Experimental results

## RbSm(SO4)2(H2O)4 (P21/c, powder, monoclinic)
Measured results
density: 3.06 g/cm³